{"formula": "Rh2Mn1.12Sb0.88 (tetragonally distorted L2_1 Heusler)", "source": "lab-measured", "unit cell": "a = 5.85 Å"}
{"formula": "Cr2P2O7 (basic-structure cell of incommensurately modulated phase, 298 K)", "source": "lab-measured", "unit cell": "a = 7.019 Å, b = 8.406 Å, c = 4.626 Å"}
{"formula": "NaWO3 (perovskite, cubic or pseudocubic cell)", "source": "lab-measured", "unit cell": "a = 3.84 Å"}
{"formula": "LaAlO3 (pseudocubic cell)", "source": "lab-measured", "unit cell": "a = 3.792 Å"}
{"formula": "Sr(Mg0.5Re0.5)O3 (perovskite type, tetragonal)", "source": "lab-measured", "unit cell": "a = 7.88 Å, c = 7.94 Å"}
{"formula": "Co(NH3)6Br2 (Fm-3m, K2PtCl6 type (J1_1))", "source": "lab-measured", "unit cell": "a = 10.41 Å"}
{"formula": "(UO2)2SiO4(H2O)2 (soddyite)", "source": "lab-measured", "unit cell": "a = 8.334 Å, b = 11.212 Å, c = 18.668 Å"}
{"formula": "PuS (Fm-3m, NaCl type)", "source": "lab-measured", "unit cell": "a = 5.52 Å"}
{"formula": "KCl (Fm-3m, NaCl type)", "source": "lab-measured", "unit cell": "a = 6.3 Å"}
{"formula": "Fe3Si (Fm-3m, α1, DO3 type)", "source": "lab-measured", "unit cell": "a = 5.608 Å"}
{"formula": "K2Sn(NH2)6 (R-3m, powder)", "source": "lab-measured", "unit cell": "a = 6.39 Å, c = 19.601 Å"}
{"formula": "Mg10Si3O14(OH)4 (powder, superhydrous phase B, 300 K)", "source": "lab-measured", "unit cell": "a = 5.11 Å"}
{"formula": "K2PbO3 (orthorhombic)", "source": "lab-measured", "unit cell": "a = 10.45 Å, b = 6.99 Å, c = 5.95 Å"}
{"formula": "HfO2 (P42/nmc, tetragonal, fluorite-type cell)", "source": "lab-measured", "unit cell": "a = 5.14 Å, c = 5.25 Å"}
{"formula": "BiMnO3 (triclinic perovskite)", "source": "lab-measured", "unit cell": "a = 3.93 Å, b = 3.98 Å, c = 3.93 Å"}
{"formula": "Al0.3Ga0.7As", "source": "lab-measured", "unit cell": "a = 5.65 Å"}
{"formula": "CsErP2O7", "source": "lab-measured", "unit cell": "a = 7.883 Å, b = 10.847 Å, c = 8.738 Å"}
{"formula": "Na8(Al6Si6O24)(HS)2 (sapozhnikovite)", "source": "lab-measured", "unit cell": "a = 8.915 Å"}
{"formula": "GdSi (FeB type)", "source": "lab-measured", "unit cell": "a = 7.996 Å, b = 3.859 Å, c = 5.724 Å"}
{"formula": "Ti2AlNb (O, orthorhombic, approximate stoichiometry)", "source": "lab-measured", "unit cell": "c = 4.7 Å"}
{"formula": "RhTiSb (F-43m, MgAgAs type)", "source": "lab-measured", "unit cell": "a = 6.088 Å"}
{"formula": "RbH2PO4 (I-42d, paraelectric tetragonal, 5 K above Curie temperature, 150 K)", "source": "lab-measured", "unit cell": "a = 7.586 Å, c = 7.254 Å"}
{"formula": "Nb3Ge0.9Te6 (orthorhombic, Ge content approximate (x about 0.9))", "source": "lab-measured", "unit cell": "a = 6.435 Å"}
{"formula": "KBaBP2O8 (tetragonal)", "source": "lab-measured", "unit cell": "a = 7.202 Å, c = 14.3 Å"}
{"formula": "Cs2AgAuCl6 (body-centred tetragonal)", "source": "lab-measured", "unit cell": "a = 7.38 Å, c = 11.01 Å"}
{"formula": "Cu2GeSe3 (diamond type)", "source": "lab-measured", "unit cell": "a = 5.55 Å"}
{"formula": "RuSe2 (Pa-3, pyrite)", "source": "lab-measured", "unit cell": "a = 5.921 Å"}
{"formula": "VN (cF8)", "source": "lab-measured", "unit cell": "a = 4.14 Å"}
{"formula": "Mo (Im-3m, polycrystal, bcc, sintered bar and arc-cast ingot, polished section, 298 K)", "source": "lab-measured", "unit cell": "a = 3.147 Å"}
{"formula": "ZnLu2S4 (olivine type)", "source": "lab-measured", "unit cell": "c = 6.246 Å"}
{"formula": "Na2Mn5FeAl(PO4)6 (bobfergusonite, monoclinic)", "source": "lab-measured", "unit cell": "b = 12.486 Å"}
{"formula": "InN (300 K)", "source": "lab-measured", "unit cell": "a = 3.545 Å"}